## Mg2Al4O6SiO4 (sapphirine, monoclinic)
Experimental results
monoclinic angle β: 110.5 °

## Rb4Ge2S6 (monoclinic)
Experimental results
monoclinic angle β: 135.06 °

## AgHgAsS3 (laffittite)
Experimental results
monoclinic angle β: 115.16 °

## BaIrO3 (9R, refined composition BaIrO2.94)
Experimental results
monoclinic angle β: 103.27 °

## Cs11O3
Experimental results
monoclinic angle β: 100.14 °

## K3Sm(NH2)6 (powder)
Experimental results
monoclinic angle β: 108.6 °

## LiBaGaF6 (LiBaCrF6 type)
Experimental results
monoclinic angle β: 90.41 °

## V0.985Al0.015O2 (M2, 323 K)
Experimental results
monoclinic angle β: 91.85 °

## FeNb3Se10
Experimental results
monoclinic angle β: 114.18 °

## BaCa(PO3)4
Experimental results
monoclinic angle β: 90.96 °

## LaO(OH) (monoclinic)
Experimental results
monoclinic angle β: 108 °

## Mg5(CO3)4(OH)2(H2O)4 (hydromagnesite)
Experimental results
monoclinic angle β: 114.5 °